Values from experiment

- Nb3Se4 (hP14): superconducting temperature (measured) 2 K
- MoC (Fm-3m, B1 (NaCl), quenched from melt, maximum reported, may be off-stoichiometric): superconducting temperature (measured) 14 K
- YBa2Cu3O7 (film, resistive midpoint, laser-deposited c-axis film on SrTiO3): superconducting temperature (measured) 90 K
- TaC (cubic, approximate value): superconducting temperature (measured) 11 K
- Nb2PdSe5: superconducting temperature (measured) 5.9 K
- Tl2Ba2CaCu2O8 (polycrystal, Tl-2212, sintered): superconducting temperature (measured) 107 K
- GdBa2Cu3O7 (ceramic, intragrain, after annealing in 250 bar oxygen, oxygen content 7-delta): superconducting temperature (measured) 94 K
- V25Nb25Mo25Ir10Pt15 (Pm-3n, A15): superconducting temperature (measured) 3.6 K
- Ti0.4V0.5Ta0.1 (polycrystal, β, as-cast): superconducting temperature (measured) 6.7 K
- Bi0.45PdSb0.55: superconducting temperature (measured) 3.7 K
- Be (film, quench-condensed, possibly amorphous): superconducting temperature (measured) 9 K
- Nb3Sn (Pm-3n, β-tungsten): superconducting temperature (measured) 18 K
- NbN (film, 250 nm film on silicon): superconducting temperature (measured) 13 K
- Tl2Ba2CaCu2O8 (Tl-2212, tetragonal, approximate value): superconducting temperature (measured) 105 K
- (Eu0.667Ce0.333)4(La0.333Ba0.333Sr0.333)4Cu6O16 (ceramic, 4:4:6 phase, oxygen content 16+z): superconducting temperature (measured) 28 K
- LuPd2Sn (Fm-3m, BiF3 type): superconducting temperature (measured) 3.1 K
- Nb2Ti: superconducting temperature (measured) 9.3 K
- La1.8Sr0.2CuO4 (p-type): superconducting temperature (measured) 40 K
- Au2Bi: superconducting temperature (measured) 1.8 K
- IrTe3 (C2): superconducting temperature (measured) 1.2 K
- Nb (polycrystal, wire): superconducting temperature (measured) 9.5 K
- KFe2As2: superconducting temperature (measured) 3.5 K
- UPt3 (P-3m1): superconducting temperature (measured) 0.58 K
- Os (P63/mmc, hcp): superconducting temperature (measured) 0.65 K